Laboratory data

In the laboratory, Hf (Richardson plot, A = 14.5 A/cm2/K2) shows a work function of 3.53 eV.
According to lab measurements, Fe has a work function of 4.3 eV.
According to lab measurements, Pt (film, polycrystalline) has a work function of 5.65 eV.
In the laboratory, NiO (film, on Si, unchanged by air exposure) shows a work function of 4.48 eV.
In the laboratory, ZrN (1900 K) shows a work function of 3.9 eV.
According to lab measurements, Ir (polycrystal, fcc) has a work function of 5.3 eV.
According to lab measurements, Te has a work function of 4.73 eV.
According to lab measurements, C (P63/mmc, graphite) has a work function of 4.4 eV.
According to lab measurements, W ((112) face) has a work function of 4.65 eV.
In the laboratory, Eu2O3 (apparent (Richardson) work function) shows a work function of 2.48 eV.
In the laboratory, Nb (thermionic) shows a work function of 4.19 eV.
In the laboratory, K shows a work function of 2.137 eV.